By experiment, one obtains for TiCl2 (CdI2 type, for Ti-Cl) a bond length of 2.5 Å.
Measurements on MgTe (4-coordinated, for Mg-Te) yield a bond length of 2.8 Å.
Measurements on RhSb2 (P21/c, arsenopyrite type, anion-anion bond, for Sb-Sb, 298 K) yield a bond length of 2.8 Å.
By experiment, one obtains for Ac (cF4, for Ac-Ac, 298 K) a bond length of 3.8 Å.
By experiment, one obtains for Yb2O3 (Mn2O3 type, cubic, for Yb-O) a bond length of 2.2 Å.
By experiment, one obtains for Zr0.84Y0.16O1.92 (cubic, for Y-O) a bond length of 2.3 Å.
Measurements on Mg2SiO4 (Pnma, forsterite, mean of 4 in tetrahedron, for Si-O) yield a bond length of 1.6 Å.
Measurements on FeP2 (Pnnm, marcasite type, shorter of two Fe-P distances, for Fe-P) yield a bond length of 2.2 Å.
Measurements on LuB12 (Fm-3m, powder, UB12 type, for Lu-B) yield a bond length of 2.8 Å.
Measurements on Y2O3 (cubic, mean of 6 Y-O in first shell, for Y-O) yield a bond length of 2.3 Å.
Measurements on Ce (P63/mmc, hcp, for Ce-Ce, 298 K) yield a bond length of 3.6 Å.
Measurements on HgTe (F-43m, zincblende, for Hg-Te) yield a bond length of 2.8 Å.
Measurements on Ca3Al2Si3O12 (Ia-3d, garnet (grossular), mean over coordination polyhedron, for Ca-O) yield a bond length of 2.4 Å.
By experiment, one obtains for Be (P63/mmc, cph, for Be-Be, 298 K) a bond length of 2.2 Å.
By experiment, one obtains for Ca4Al6O13 (I-43m, sodalite type, shortest, for Ca-O) a bond length of 2.5 Å.
Measurements on TiSe (NiAs type, for Ti-Se) yield a bond length of 2.6 Å.
By experiment, one obtains for Cu (for Cu-Cu, 298 K) a bond length of 2.6 Å.
Measurements on BaFe12O19 (P63/mmc, magnetoplumbite, octahedral Fe(4)-O(5), for Fe-O) yield a bond length of 2 Å.
Measurements on K3W2Cl9 (for W-W) yield a bond length of 2.4 Å.
Measurements on Cu3(ZrF7)2(H2O)16 (bridging F, longer, for Zr-F) yield a bond length of 2.2 Å.
Measurements on Si5O(PO4)6 (six equal Si-O in SiO6 octahedron, Si site symmetry -3, for Si-O) yield a bond length of 1.8 Å.
By experiment, one obtains for BaCrO3 (R-3m, 27R, Cr(2)-O(3), for Cr-O) a bond length of 1.9 Å.
Measurements on Ac (Fm-3m, fcc, for Ac-Ac, 298 K) yield a bond length of 3.8 Å.
Measurements on Mg2SiO4 (Pnma, forsterite, mean over SiO4 tetrahedron, for Si-O, 803 K) yield a bond length of 1.6 Å.
By experiment, one obtains for CrSb2 (Pnnm, marcasite/loellingite type, for Sb-Sb, 298 K) a bond length of 2.8 Å.
By experiment, one obtains for Ir (Fm-3m, fcc, for Ir-Ir) a bond length of 2.7 Å.
Measurements on Cs2O2 (Immm, for Cs-O) yield a bond length of 3 Å.
Measurements on N2H5ClO4 (C2/c, to O(4) site, for Cl-O) yield a bond length of 1.4 Å.
By experiment, one obtains for Fe80B20 (amorphous, mean first-neighbour distance, for Fe-Fe) a bond length of 2.6 Å.
Measurements on UNi2Si2 (I4/mmm, ThCr2Si2 type, for U-Ni) yield a bond length of 3.1 Å.
By experiment, one obtains for Tl2Mo6Se6 (P63/m, shortest Tl-Se, for Tl-Se) a bond length of 3.4 Å.
By experiment, one obtains for TaSe3 (P21/m, monoclinic, shortest metal-anion distance, for Ta-Se) a bond length of 2.6 Å.